composition & method & ferroelectric Curie temperature [°C] \\
\hline
K0.538Na0.462NbO3 (tetragonal-cubic transition, at 10 kHz) & experiment & 427 \\
K0.5Na0.5NbO3 (ceramic, perovskite, approximate value) & experiment & 420 \\
BiFeO3 (perovskite) & experiment & 830 \\
Bi0.34Pb0.66Sc0.34Ti0.66O3 (tetragonal perovskite, approximate, at 10 and 100 kHz) & experiment & 460 \\
K2LaNb5O15 & experiment & -120 \\
Bi0.5Pb0.5Sc0.25Fe0.25Ti0.5O3 (perovskite, approximate) & experiment & 425 \\
Bi0.5Na0.35K0.15TiO3 (ceramic) & experiment & 365 \\
Pb3MgNb2O9 (perovskite) & experiment & -12 \\
Pb(Zr0.52Ti0.48)O3 (film, polycrystalline sputtered film on SiO2, nominal composition) & experiment & 325 \\
LiNbO3 (lithium niobate type) & experiment & 1210 \\
Ba0.8Sr0.2TiO3 (ceramic, tetragonal) & experiment & 80 \\
Ba0.94Ca0.06Ti0.925Zr0.075O3 (ceramic, rhombohedral-orthorhombic phase boundary) & experiment & 98 \\
NaNO2 (Imm2, ferroelectric, upper limit of ferroelectric phase, incommensurate phase above) & experiment & 163 \\
BaTiO3 (approximate) & experiment & 120 \\
Pb(Ti0.48Zr0.52)O3 (ceramic, tetragonal perovskite) & experiment & 386 \\
Pb(Co0.3333Nb0.6667)O3 (perovskite) & experiment & -98 \\
Pb3MgNb2O9 (perovskite) & experiment & -8 \\
Ba0.7Bi0.15K0.15TiO3 (ceramic, perovskite) & experiment & 168 \\
PbZr0.95Ti0.05O3 (film, 350 nm sol-gel film, ferroelectric-paraelectric transition) & experiment & 222 \\
SrBi4Ti4O15 (Aurivillius) & experiment & 530 \\
Pb0.57Bi0.43Ti0.57Sc0.43O3 (perovskite) & experiment & 402 \\
LiTaO3 (approximate) & experiment & 660 \\
BaTiO3 (tetragonal) & experiment & 123 \\
Bi0.465Na0.465Ba0.07TiO3 (ceramic, 001-textured 92%, Bi0.5Na0.5TiO3 template) & experiment & 300 \\
Bi0.51Na0.49Sc0.02Ti0.98O3 (ceramic) & experiment & 358 \\
Bi4Ti3O12 (ceramic, bismuth layer (Aurivillius)) & experiment & 650 \\
Pb3MgNb2O9 (perovskite, relaxor, permittivity maximum) & experiment & -10 \\
Pb3MgNb2O9 (perovskite) & experiment & -15 \\
Ba0.95Ca0.05Ti0.95Sn0.05O3 (ceramic, prepared by high energy ball milling) & experiment & 55 \\
KNbO3 (tetragonal-cubic transition) & experiment & 414 \\
Bi4Ti2.98V0.02O12.01 & experiment & 674 \\
Ca2B6O11(H2O)5 (colemanite, approximate, natural mineral) & experiment & -7 \\